Experimental results

formula & method & reflectance [%] \\
\hline
Sb2S3 (at 1000 nm, stibnite, mean over grains, unpolarised, in air) & experiment & 32.9 \\
C (at 1060 nm, graphite, listed for 0.9-1.1 um band) & experiment & 26.8 \\
Sb (at 546 nm, native antimony, arsenic type, Rg, maximum reflectance, freshly polished) & experiment & 65.2 \\
Cu (film, at 400 nm) & experiment & 47.5 \\
Cu2S (chalcocite, visible light) & experiment & 32.2 \\
Ag (at 413 nm) & experiment & 86.4 \\
Fe2O3 (R-3c, at 650 nm, hematite, in the basal plane) & experiment & 26.5 \\
As (Cmce, at 640 nm, arsenolamprite, R2, natural mineral) & experiment & 46.3 \\
NiS2 (Pa-3, at 496 nm, pyrite type) & experiment & 27 \\
Cu (at 560 nm) & experiment & 57.5 \\
CaF2 (fluorite, polished section, visible light) & experiment & 3 \\
Pb5Sb8S17 (C2/c, at 580 nm, plagionite, R2, higher reflectance of anisotropic section) & experiment & 41 \\
Pd3HgTe3 (at 650 nm, temagamite, R2) & experiment & 57.7 \\
MnO2 (at 540 nm, pyrolusite, minimum) & experiment & 19 \\
Pb13CuSb7S24 (Pmn21, at 700 nm, R1 of bireflectance pair, polished section) & experiment & 37.4 \\
Fe0.898S (at 546 nm, hexagonal pyrrhotite, 47.3 at. % metals, along c) & experiment & 39.2 \\
GaP (at 413.3 nm) & experiment & 37 \\
CuAsS (Pna21, at 400 nm, lautite, R2, higher polarised reflectance) & experiment & 37.6 \\
Mg0.9Fe0.1TiO3 (at 640 nm, geikielite, natural solid solution, 29.4 wt% MgO, in the basal plane) & experiment & 13.95 \\
Mo (at 1000 nm) & experiment & 58 \\
PbSe (clausthalite, mean, green light, in air, natural mineral) & experiment & 49.5 \\
K (at 589 nm) & experiment & 93 \\
CoAsS (P213, cobaltite, green light) & experiment & 52 \\
Rh (film, at 220 nm, freshly evaporated) & experiment & 58.5 \\
Mg (at 9000 nm, polished, near-normal incidence) & experiment & 93 \\
Cu3AsS4 (Pmn21, at 580 nm, enargite, R2, maximum, polarised) & experiment & 26.6 \\
Hf (at 400 nm, polished, rms roughness 0.19 um, 298 K) & experiment & 37.1 \\
W (at 650 nm, polished, near-normal 15 deg incidence, 298 K) & experiment & 51 \\
CaWO4 (scheelite) & experiment & 10 \\
Au (film, at 617 nm) & experiment & 93 \\
MoS2 (at 650 nm, molybdenite, in the basal plane) & experiment & 40 \\
Cu2O (Pn-3m, at 589 nm, cuprite) & experiment & 24.6 \\